- CuSO4(H2O)5 (P-1, chalcanthite): density (measured) 2.3 g/cm³
- Rb2Pd(CN)4(H2O) (Pnna, directly measured density): density (measured) 2.56 g/cm³
- Eu (298 K): density (measured) 5.228 g/cm³
- TiBr4 (P21/c, monoclinic): density (measured) 3.33 g/cm³
- Be (hcp, 273 K): density (measured) 1.86 g/cm³
- Ga4S5 (293 K): density (measured) 3.82 g/cm³
- POBr3 (90 K): density (measured) 3.428 g/cm³
- KAl3Si3O10(OH)2 (muscovite, given as specific gravity): density (measured) 2.7 g/cm³
- S (Fddd, orthorhombic, calculated from X-ray cell): density (measured) 2.076 g/cm³
- XeF5RuF6 (orthorhombic): density (measured) 3.79 g/cm³
- Al2(OH)4SO4(H2O)7 (aluminite, 298 K): density (measured) 1.7 g/cm³
- EuF2: density (measured) 6.5 g/cm³
- Bi (R-3m, As type, X-ray density, 298 K): density (measured) 9.798 g/cm³
- CoO (298 K): density (measured) 6.438 g/cm³
- Gd (P63/mmc, hcp, 298 K): density (measured) 7.9 g/cm³
- Ru (hexagonal, 298 K): density (measured) 12.361 g/cm³
- As2O3 (amorphous, 298 K): density (measured) 3.74 g/cm³
- Sr3MnSn2S8 (cubic, calculated from X-ray cell): density (measured) 3.743 g/cm³
- Cu2ZnSiTe4 (tetragonal, from X-ray cell): density (measured) 5.795 g/cm³
- Eu (298 K): density (measured) 5.244 g/cm³
- PbO (Pbcm, massicot): density (measured) 9.6 g/cm³
- Cs2HfCl6 (Fm-3m): density (measured) 3.9 g/cm³
- Zn (technically pure): density (measured) 7.1 g/cm³
- NH4Br (powder, CsCl type, 301 K): density (measured) 2.429 g/cm³